Laboratory data

formula	Vickers hardness (lab-measured) [kgf/mm²]
Ti0.75Al0.25N (film, as-deposited coating on cemented carbide)	2500
Cr2N (hexagonal)	1570
As2S3 (orpiment)	38
Mo0.97Nb0.03Si2 (I4/mmm, polycrystal, C11b, 1 at.% Nb alloy)	729
WC (P-6m2, (0001) face, α-WC, 84 g load)	1970
Ba8Pd3Ge42.5 (Pm-3n, clathrate-I)	520
Al2O3 (bulk alumina)	2045
Co77.5Si12.5B10 (amorphous, melt-spun wire)	1140
Os	350
CaSO4(H2O)2 (gypsum, approximate value)	60
WC (P-6m2, (0001) face, α-WC, 100 g load)	1950
TiC (film, hard coating, load 0.05 kgf, mean of reported values)	3100
TaC	1790
MoSi2 (I4/mmm, MoSi2 type (C11b))	1260
Rh0.98V0.02 (polycrystal, as-cast, 1 wt% V)	164
Ba2Ce(CO3)3F (P21/m, kukharenkoite-(Ce), 25 g load, average)	280
(ZrO2)0.97(Y2O3)0.03 (ceramic, tetragonal, pressureless sintered)	1280
Mo0.25V0.25Ti1.5Zr0.5Nb0.25 (bcc)	387.2
CrN (film, 2 um vacuum arc coating on steel)	2000
Cu3As (β (domeykite, hexagonal))	250
Cu3AsS4 (enargite, parallel to cleavage)	272
Si3N4 (microhardness)	1800
AsS (realgar)	56
Pd3SbTe4 (borovskite, 10 g load, natural mineral with minor Bi and Pt)	88.3